Measurements on ZrN (fcc) yield a melting point of 2980 °C. Measurements on Th2S3 (Pnma, Sb2S3 type) yield a melting point of 1950 °C. Measurements on MgSO4 (anhydrous salt) yield a melting point of 1100 °C. Measurements on InAs2S4 (incongruent) yield a melting point of 357 °C.